formula & method & elastic constant C12 [GPa] \\
\hline
Zr (hexagonal, 298 K) & experiment & 73 \\
CaAl2Si2O8 (anorthite, 298 K) & experiment & 66 \\
LiCl (Fm-3m, NaCl structure, adiabatic, 298 K) & experiment & 22.8 \\
GaSb & experiment & 40 \\
GaAs (298 K) & experiment & 53.733 \\
Ce (γ) & experiment & 14.3 \\
NdB6 (200 K) & experiment & 73 \\
NaAlSi3O8 (albite, treated as monoclinic, 298 K) & experiment & 36 \\
CeO2 (fluorite, 298 K) & experiment & 105 \\
Al2O3 (R-3c, sapphire) & experiment & 158 \\
Pd (Fm-3m, fcc) & experiment & 173 \\
Cu3Au & experiment & 138.3 \\